## Co(OH)Br (β-Zn(OH)Cl type)
Experimental results
unit cell: a = 5.903 Å, b = 6.7 Å, c = 11.86 Å

## Sr3In0.9Co1.1O6 (R-3c, powder)
Experimental results
unit cell: a = 9.591 Å, c = 11.018 Å

## SiO2 (α-cristobalite)
Experimental results
unit cell: a = 4.973 Å, c = 6.926 Å

## ZnS (P63mc, 4H)
Experimental results
unit cell: a = 3.81 Å, c = 12.45 Å

## H2O2 (P41212, tetragonal, below -0.9 C)
Experimental results
unit cell: a = 4.06 Å, c = 8 Å

## MgS (host lattice for dilute Eu2+ doping)
Experimental results
unit cell: a = 5.2 Å

## GaSb (cubic)
Experimental results
unit cell: a = 6.1 Å

## MnY2Mn2Ge3O12 (Ia-3d, powder, garnet)
Experimental results
unit cell: a = 12.392 Å